Laboratory data

In the laboratory, Na2S (in hydrogen, for Na, 793 to 973 K) shows a diffusion prefactor D0 of 830 cm²/s.